compound & method & unit cell \\
\hline
CoSb (P63/mmc, NiAs type) & experiment & a = 3.9 Å, c = 5.17 Å \\
NbN (ε, hexagonal, slight nitrogen excess) & experiment & c = 11.27 Å \\
Nb & experiment & a = 3.29 Å \\
ZnUO4 (powder) & experiment & a = 6.49 Å, b = 6.99 Å, c = 6.57 Å \\
PbBa0.7Sr1.3EuCeCu3O10.15 (polycrystal, Pb2222, tetragonal, slowly cooled in 1% O2-N2) & experiment & a = 3.86 Å, c = 16.55 Å \\
CuAl6(PO4)4(OH)8(H2O)4 (turquois, 298 K) & experiment & a = 7.42 Å, b = 7.63 Å, c = 9.91 Å \\
WS2 (tungstenite) & experiment & a = 3.15 Å, c = 12.36 Å \\
LiBaN (hexagonal) & experiment & a = 6.79 Å, c = 8.05 Å \\
WB (tetragonal) & experiment & a = 3.1 Å, c = 17 Å \\
NaMnF4 (monoclinic, 298 K) & experiment & a = 5.74 Å, b = 4.89 Å, c = 5.75 Å \\
Ni5Y (P6/mmm, powder, CaCu5 type, 293 K) & experiment & a = 4.88 Å \\
Zr (P63/mmc, α-hcp, along c) & experiment & c = 5.13 Å \\